Reported measurements

- C (graphite, in the basal plane, 600 K): linear thermal expansion coefficient (experimental) -0.18 10⁻⁶/K
- Al2O3 (298 K): linear thermal expansion coefficient (experimental) 6.3 10⁻⁶/K
- Pb (linear, one third of volume coefficient, 300 K): linear thermal expansion coefficient (experimental) 29 10⁻⁶/K
- Mn (α, 20 K): linear thermal expansion coefficient (experimental) -0.58 10⁻⁶/K
- SiO2 (low tridymite, mean linear): linear thermal expansion coefficient (experimental) 21 10⁻⁶/K
- Fe (373 K): linear thermal expansion coefficient (experimental) 12 10⁻⁶/K
- SiO2 (amorphous, fused silica, 1100 K): linear thermal expansion coefficient (experimental) 0.35 10⁻⁶/K
- Al6Si2O13 (mullite, average coefficient, in the basal plane): linear thermal expansion coefficient (experimental) 4.5 10⁻⁶/K
- VN0.98 (93 to 300 K): linear thermal expansion coefficient (experimental) 5 10⁻⁶/K
- Bi (543 K): linear thermal expansion coefficient (experimental) 13 10⁻⁶/K
- CaF2 (300 K): linear thermal expansion coefficient (experimental) 19 10⁻⁶/K
- PbZrO3 (600 K): linear thermal expansion coefficient (experimental) 11 10⁻⁶/K
- Th (iodide thorium, 298 to 1273 K): linear thermal expansion coefficient (experimental) 12 10⁻⁶/K
- Li2Al2Si4O12 (β, 298 to 1273 K): linear thermal expansion coefficient (experimental) 0.9 10⁻⁶/K
- Ca (100 K): linear thermal expansion coefficient (experimental) 17 10⁻⁶/K
- BeAl2O4 (chrysoberyl, Pbnm setting, along c, 298 to 963 K): linear thermal expansion coefficient (experimental) 8.3 10⁻⁶/K